Values from experiment

## NaBrO3 (cubic, Hill average of single-crystal constants, adiabatic, 298 K)
Lab-measured results
transverse speed of sound: 2.235 km/s

## MnF2 (P42/mnm, rutile, isotropic Hill average from single-crystal elastic constants, 298 K)
Lab-measured results
transverse speed of sound: 2.802 km/s

## Mg (293 K)
Lab-measured results
transverse speed of sound: 3.1 km/s

## Si3N4 (P63/m, ceramic, β, textured, hot-pressed with 2.5% MgO; polarised perpendicular to pressing axis, along hot-pressing axis)
Lab-measured results
transverse speed of sound: 6.159 km/s